| composition | Vickers hardness [GPa], lab-measured |
|---|---|
| Al2O3 (ceramic, commercial F99 alumina) | 16 |
| Pb0.390Si0.610O1.610 (amorphous, quenched PbO-SiO2 glass, 20 g load) | 2.27 |